Reported measurements

Al2O3 (R-3c, at 110254 nm, sapphire, along c) | experimental | refractive index 3.4689
Nd0.05Gd0.95Al3(BO3)4 (at 632.8 nm, along c) | experimental | refractive index 1.6991
LiTaO3 (at 850 nm, along c, 293 K) | experimental | refractive index 2.1529
Ca3(PO4)2 (at 589 nm) | experimental | refractive index 1.629
Y3Al5O12 (Ia-3d, ceramic, at 435.8 nm, garnet) | experimental | refractive index 1.852
MgCO3(H2O)5 (at 589 nm, lansfordite, rounded) | experimental | refractive index 1.5
Ca3Fe2O6(CaSO4)3(H2O)32 (at 589 nm, mean index) | experimental | refractive index 1.49
Bi (native bismuth, white light) | experimental | refractive index 2.26
KNO3 (at 589.3 nm, niter, least principal value, 293 K) | experimental | refractive index 1.3346
C (diamond, visible spectrum, relative to air) | experimental | refractive index 2.42
CdS (average) | experimental | refractive index 2.5
Mg1.6Fe0.4SiO4 (Pnma, at 589 nm, olivine, middle principal value) | experimental | refractive index 1.693
GaN | experimental | refractive index 2.4
TiSi2 (at 399.9 nm, C54, along a) | experimental | refractive index 2.054
CdS (P63mc, at 550 nm, wurtzite) | experimental | refractive index 2.57
Ca3Mg3(UO2)2(CO3)6(OH)4(H2O)18 (at 589 nm, rabbittite, least principal value) | experimental | refractive index 1.502